Values from experiment

- Be (polycrystal, hot isostatically pressed, grade I-400): Poisson's ratio (lab-measured) 0.1
- TiC (-S12/S11, from single-crystal elastic constants, along [100], 298 K): Poisson's ratio (lab-measured) 0.19
- Mg65Cu25Gd10 (amorphous): Poisson's ratio (lab-measured) 0.313
- BaTiO3 (ceramic, poled, 5.55 g/cm3): Poisson's ratio (lab-measured) 0.3
- CaMoO4 (Hill average from single-crystal elastic constants, 293 K): Poisson's ratio (lab-measured) 0.291
- Nd (P63/mmc, α-La type (dhcp)): Poisson's ratio (lab-measured) 0.31
- Sm0.20Y0.80S (Fm-3m, NaCl type, transverse strain along [001], along [110]): Poisson's ratio (lab-measured) 0.019
- Ni (polycrystal, commercially pure Nickel 200, 298 K): Poisson's ratio (lab-measured) 0.31
- Mo (Im-3m, bcc, 293 K): Poisson's ratio (lab-measured) 0.321
- Zn (polycrystal, textured rolled sheet, 2.27 mm thick, along rolling direction): Poisson's ratio (lab-measured) 0.299
- TiB2 (ceramic, commercial pressure-assisted densified): Poisson's ratio (lab-measured) 0.11
- Pb (-S12/S11, from single-crystal elastic constants, along [100], 298 K): Poisson's ratio (lab-measured) 0.46